## Cu3AsS4
Experimental results
melting point: 655 °C

## Cu2HgSnSe4 (congruent)
Experimental results
melting point: 697 °C

## SiO2 (W modification, orthorhombic, fibrous)
Experimental results
melting point: 1420 °C

## MgCr2O4
Experimental results
melting point: 2390 °C

## CdFe2O4 (Fd-3m, spinel)
Experimental results
melting point: 1540 °C

## PrCl3(H2O)7
Experimental results
melting point: 115 °C

## La3Te4 (I-43d, Th3P4 type)
Experimental results
melting point: 1525 °C

## ZrSi2 (incongruent (peritectic))
Experimental results
melting point: 1620 °C

## NaFeO2
Experimental results
melting point: 1347 °C

## HgCl2
Experimental results
melting point: 281 °C

## InI3(NH3)
Experimental results
melting point: 141 °C

## InP (cubic)
Experimental results
melting point: 1057 °C

## HfB2 (P6/mmm, AlB2 type)
Experimental results
melting point: 3249 °C

## Ce2SnSe4 (incongruent)
Experimental results
melting point: 830 °C

## Cu2S
Experimental results
melting point: 1130 °C

## KBiP2Se6
Experimental results
melting point: 554 °C